Reported measurements

compound	resistivity (lab-measured) [μΩ cm]
Au0.829Pd0.171 (90 wt% Au, 273 K)	8.01
NbCoSb (polycrystal, 6.1e+21 carriers per cm³, half-Heusler, hot pressed at 1100 C, 94% dense, 298 K)	311
Ir0.25Pt0.75	32
TiB2 (39 and 59 deg orientation to growth axis, crystal length 5 cm, 298 K)	6.6
ReO3 (100 K)	0.6
Sn (373 K)	17
Mg (polycrystal, 100 K)	0.908
Fe (conductivity, high purity, approximate, 300 K)	10